Values from experiment

| compound | unit cell, measured |
|---|---|
| Al63.6Cu24.5Fe11.9 (pentagonal quasicrystal, period along fivefold axis, annealed at 710 C) | c = 52.31 Å |
| MgNd6Si2S14 (hexagonal) | a = 10.12 Å, c = 5.67 Å |
| CsTmP2O7 | a = 7.87 Å, b = 10.8 Å, c = 8.72 Å |
| MnS (cubic) | a = 5.22 Å |